Reported measurements

Measurements on C (Fd-3m, diamond, 298 K) yield a heat capacity of 6.06 J/(mol K).
By experiment, one obtains for U (at STP) a heat capacity of 27.8 J/(mol K).
By experiment, one obtains for Mg (mean over range, 273 to 373 K) a heat capacity of 24.8 J/(mol K).
By experiment, one obtains for Pu (α, 298 K) a heat capacity of 33.7 J/(mol K).
Measurements on SiO2 (amorphous, fused silica, 298 K) yield a heat capacity of 46.2 J/(mol K).
Measurements on Be (P63/mmc, hcp, 273 K) yield a heat capacity of 15.1 J/(mol K).
By experiment, one obtains for MgCl2(H2O)6 a heat capacity of 323.2 J/(mol K).
Measurements on Ca2Fe2O5 (298 K) yield a heat capacity of 190.1 J/(mol K).
By experiment, one obtains for Ba (sII, 298.15 K) a heat capacity of 26.4 J/(mol K).
Measurements on H2O (ice, 270 K) yield a heat capacity of 37.68 J/(mol K).
By experiment, one obtains for Pt (Fm-3m, fcc) a heat capacity of 26.22 J/(mol K).
By experiment, one obtains for AlN (ceramic) a heat capacity of 30.6 J/(mol K).
By experiment, one obtains for C (Fd-3m, polycrystal, diamond, CVD) a heat capacity of 6.11 J/(mol K).
By experiment, one obtains for WOCl4 (I4, 298.15 K) a heat capacity of 146.3 J/(mol K).
Measurements on Ge (mean over 0 to 100 C, 273 to 373 K) yield a heat capacity of 22.5 J/(mol K).
Measurements on Zn (mean over range, 273 to 373 K) yield a heat capacity of 26 J/(mol K).